Experimental results

According to lab measurements, Si (n- or p-type) has a work function of 4.5 eV.

According to lab measurements, Cu (polycrystal, value at 0 K) has a work function of 4.42 eV.

In the laboratory, Ce (polycrystal) shows a work function of 2.7 eV.

According to lab measurements, YB4 (effective work function, approximate, 1890 K) has a work function of 3.45 eV.

According to lab measurements, Ir ((110) face) has a work function of 5.42 eV.

According to lab measurements, Si (old data) has a work function of 4.8 eV.

According to lab measurements, Au ((110) face, fcc) has a work function of 5.37 eV.

In the laboratory, Ni ((111) face, fcc) shows a work function of 5.35 eV.

According to lab measurements, Mg has a work function of 3.76 eV.

In the laboratory, Cr (film, transistor contact metal) shows a work function of 4.68 eV.

In the laboratory, Ag (polycrystal, flagged as not well substantiated) shows a work function of 4.26 eV.

In the laboratory, W (Im-3m, (111) face, bcc) shows a work function of 4.45 eV.